Measurements on Cr3S4 (brezinaite, synthetic, I2/m setting) yield a unit cell of a = 5.96 Å, b = 3.425 Å, c = 11.27 Å.
Measurements on MgSiO3 (perovskite, 300 K) yield a unit cell of c = 6.902 Å.
By experiment, one obtains for La2Sn (hexagonal, precipitate in Ti alloy) a unit cell of a = 6.5 Å, c = 6.36 Å.
Measurements on CsBr (Fm-3m, β, rock-salt) yield a unit cell of a = 7.23 Å.
Measurements on CsSm(SO4)2(H2O)4 yield a unit cell of a = 6.576 Å, b = 19.059 Å, c = 8.837 Å.
By experiment, one obtains for CrSb2 (loellingite) a unit cell of b = 6.873 Å.
Measurements on NiCl2 (R-3m, CdCl2 type) yield a unit cell of c = 17.4 Å.
Measurements on Pb3In6.67S13 (monoclinic) yield a unit cell of a = 38.129 Å.
Measurements on Ir2P (Fm-3m, fluorite type) yield a unit cell of a = 5.546 Å.
Measurements on CrS (hexagonal) yield a unit cell of c = 11.54 Å.
By experiment, one obtains for Mn (P4132, β, A13, phase stable 727-1100 C) a unit cell of a = 6.315 Å.
By experiment, one obtains for Ba3SiS5 a unit cell of a = 12.121 Å, b = 9.527 Å, c = 8.553 Å.
Measurements on Na4Ca4Si6O18 (P3121) yield a unit cell of a = 10.464 Å, c = 13.168 Å.
By experiment, one obtains for BeF2 (C8, quartz type) a unit cell of a = 4.72 Å, c = 5.18 Å.
Measurements on LuSi yield a unit cell of a = 4.15 Å, c = 3.75 Å.
Measurements on Pb24Ag0.2Sn8.8Sb7.8Fe3.74S55.6 (potosiite, Q and H components, misfit layer structure) yield a unit cell of a = 17.28 Å.
By experiment, one obtains for LaS2 (orthorhombic) a unit cell of a = 8.131 Å, b = 16.34 Å, c = 4.142 Å.
Measurements on TlI (cubic) yield a unit cell of a = 4.206 Å.
By experiment, one obtains for Gd1.01S0.95 a unit cell of a = 5.551 Å.
By experiment, one obtains for Nb2Hf6O17 (powder, orthorhombic, 293 K) a unit cell of a = 4.94 Å, b = 5.1 Å, c = 5.26 Å.
By experiment, one obtains for TiO (P6/mmm, hexagonal) a unit cell of a = 4.992 Å, c = 2.879 Å.
By experiment, one obtains for TiHf1.03 (P63/mmc, α (hcp)) a unit cell of a = 3.085 Å, c = 4.878 Å.
Measurements on CsCuZnS2 (tetragonal) yield a unit cell of a = 4.012 Å, c = 14.082 Å.
By experiment, one obtains for LiCl (rock salt) a unit cell of a = 5.14 Å.
Measurements on Au64.2Sn21.3Pr14.5 (1/1 approximant, Tsai-type) yield a unit cell of a = 15.16 Å.
Measurements on Ca5(PO4)3OH (P63/m, hydroxylapatite, 298 K) yield a unit cell of a = 9.418 Å, c = 6.883 Å.
By experiment, one obtains for Cu0.5Fe1.25Sn1.25S4 (cubic) a unit cell of a = 10.35 Å.
Measurements on K3Fe(CN)6 (monoclinic) yield a unit cell of a = 8.4 Å, b = 10.44 Å, c = 7.04 Å.
Measurements on TiTe2 (P-3m1, CdI2 type) yield a unit cell of c = 6.48 Å.
By experiment, one obtains for Cd3(PO4)2 a unit cell of a = 8.662 Å, b = 10.333 Å, c = 8.307 Å.
By experiment, one obtains for Zn4Si2O7(OH)2(H2O) (hemimorphite) a unit cell of a = 8.367 Å, b = 10.73 Å, c = 5.155 Å.
Measurements on Sr14GaAs11 (130 K) yield a unit cell of a = 16.498 Å, c = 22.132 Å.